Laboratory data

In the laboratory, ZnS (donor, for excess Zn) shows a defect level below the conduction band of 5.8 kcal/mol.